As measured, Nd2Ni5B4 (cell setting with c 0.8016 nm, 298 K) is found to have a monoclinic angle β of 136.73 °. Cs2H2P2O7 was studied experimentally, and its monoclinic angle β equals 90 °. MoO3(H2O) (yellow monoclinic) was studied experimentally, and its monoclinic angle β equals 91 °. TaFeTe4 (α, 95 K) was studied experimentally, and its monoclinic angle β equals 110.76 °. As measured, MoOCl2 (monoclinic cell) is found to have a monoclinic angle β of 104.8 °. Mg5Si6 (β″) was studied experimentally, and its monoclinic angle β equals 105.3 °. Zn0.84Mg0.16SO4(H2O)4 (boyleite) was studied experimentally, and its monoclinic angle β equals 90.3 °. CaBi2O4 (powder) was studied experimentally, and its monoclinic angle β equals 134.03 °. PbTeO3 (monoclinic, sample at 52 mol% PbO) was studied experimentally, and its monoclinic angle β equals 112.9 °. As measured, (PbS)1.18TiS2 (monoclinic misfit layer, PbS sublattice) is found to have a monoclinic angle β of 95.27 °. Er10(C2)2I18 (293 K) was studied experimentally, and its monoclinic angle β equals 105.11 °. Na7Rb(CoO3)2 was studied experimentally, and its monoclinic angle β equals 91.04 °. Na4P2O6(H2O)10 was studied experimentally, and its monoclinic angle β equals 116 °. As measured, CaBe2P2O8 (hurlbutite) is found to have a monoclinic angle β of 90 °. As measured, Pb3Bi2S6 (xilingolite, monoclinic, natural mineral) is found to have a monoclinic angle β of 92.15 °. Ca0.304Gd0.044Cd0.174U0.116Ce0.362PO4 (ceramic, monazite, nominal composition) was studied experimentally, and its monoclinic angle β equals 103.6 °.